formula	hyperfine field (measured) [kOe]
Fe (dilute Ra-223 impurity in iron, from Ac-227 parent; field negative, for Ra)	100
V1.97Fe0.03O3 (57Fe in V2O3 with 1.5% Fe2O3, for Fe, 131 K)	315
Co (Fe impurity in Co, for Fe, 4.2 K)	329
GdCo5 (for Gd, 4.2 K)	50
Fe2P (other of two Fe sites, for Fe, 90 K)	115
Rh2FeGe (L21 type, tetragonally distorted, for Fe)	287
Pr2Fe17 (18f12 site, for Fe, 85 K)	298
CoTiO3 (Fe probe in CoTiO3, for Fe, 4.2 K)	105
LuFe2 (amorphous, average over Fe sites, for Fe)	200
KFe11O17 (polycrystal, lower-field sextet of two, site not assigned, for Fe, 298 K)	441
TmFeO3 (orthoferrite, extrapolated to 0 K, for Fe)	545
Fe3P (middle-field of three Fe sites, for Fe, 90 K)	265
Fe0.40Co0.60 (for Co)	270
Fe2O3 (powder, α, for Fe, 298 K)	512
FeOOH (α, natural sample, for Fe, 90 K)	500
Fe3B7O13Br (trigonal boracite, site B, for Fe, 17.5 K)	72.2